In the laboratory, Li2Pt3B (P4332, polycrystal, zero magnetic field) shows a superconducting temperature of 2.9 K.
According to lab measurements, Zr has a superconducting temperature of 0.5 K.
According to lab measurements, HgBa2CaCu2O6 (film, epitaxial on SrTiO3, oxygen nonstoichiometric, approximate) has a superconducting temperature of 124 K.
In the laboratory, C4KTl1.5 (stage 1 graphite intercalation compound) shows a superconducting temperature of 2.7 K.
In the laboratory, PuCoGa5 shows a superconducting temperature of 18 K.
According to lab measurements, CaOs4P12 (Im-3, filled skutterudite, bulk transition) has a superconducting temperature of 2.5 K.
According to lab measurements, SrNiSn3 has a superconducting temperature of 5 K.
According to lab measurements, NbN0.86C0.08 (Fm-3m, B1 (NaCl), onset; analysed composition, O:Nb 0.0002) has a superconducting temperature of 17 K.
According to lab measurements, V3Sn has a superconducting temperature of 4.3 K.
According to lab measurements, Nb0.50Zr0.25Hf0.25 (bcc β solid solution, cold-worked wire, nominal composition) has a superconducting temperature of 10 K.
In the laboratory, Nb3Sn (diffusion-reacted wire, 1100 C) shows a superconducting temperature of 18 K.
According to lab measurements, HgBa2Ca2Cu3O8 (ambient pressure) has a superconducting temperature of 135 K.
According to lab measurements, YBa2Cu3O7 (ceramic, as sintered) has a superconducting temperature of 91 K.
According to lab measurements, NbO (cubic) has a superconducting temperature of 1.5 K.
According to lab measurements, U6Co has a superconducting temperature of 2.5 K.
In the laboratory, Cu0.5C0.5Ba2Ca3Cu4O11 ((Cu,C)-1234, synthesised at high pressure) shows a superconducting temperature of 117 K.
According to lab measurements, Bi2.2Sr2Ca0.8Cu2O8 (oxygen content 8+delta) has a superconducting temperature of 84 K.
According to lab measurements, Nb3Si (bcc) has a superconducting temperature of 2.8 K.
In the laboratory, Hg0.95Ba2Ca3Cu4O10.05 (polycrystal, Hg1234, underdoped, nominal composition) shows a superconducting temperature of 127 K.
According to lab measurements, TlMo3Se3 has a superconducting temperature of 6 K.
According to lab measurements, Bi2Sr2CaCu2O8 (polycrystal, Bi-2212, Ag-sheathed powder-in-tube tape) has a superconducting temperature of 95 K.
In the laboratory, YBa2Cu3O7 (bulk, slightly oxygen-deficient O7-delta) shows a superconducting temperature of 92 K.
According to lab measurements, YBa2(Cu0.99Ni0.01)4O8 (ceramic, 124 phase, resistive onset, nominal composition) has a superconducting temperature of 76 K.
In the laboratory, Tl2Ba2CaCu2O8 (Tl-2212) shows a superconducting temperature of 105 K.
In the laboratory, La1.8Sr0.2CuO4 (approximate, optimum doping) shows a superconducting temperature of 30 K.
In the laboratory, V (electrolytic, electron-beam remelted) shows a superconducting temperature of 5.3 K.
In the laboratory, TbMo6S8 (Chevrel phase) shows a superconducting temperature of 2 K.
According to lab measurements, LaSi2 (Cc) has a superconducting temperature of 2.3 K.
In the laboratory, Nb0.224Ti0.666Ta0.11 shows a superconducting temperature of 8.4 K.
In the laboratory, Nb3Si (Pm-3n, A15, made by megabar implosion, very little A15 phase present) shows a superconducting temperature of 19 K.
In the laboratory, Ti0.6901Nb0.2196Mo0.0903 (annealed 1050 C and water quenched) shows a superconducting temperature of 6.5 K.
According to lab measurements, Nb58Rh42 (amorphous, liquid-quenched metallic glass) has a superconducting temperature of 4.7 K.